Experimental results

P (black, oC8, 298 K) by measurement -> unit cell a = 3.314 Å, b = 10.478 Å, c = 4.376 Å
InNi (Pm-3m, CsCl type) by measurement -> unit cell a = 3.093 Å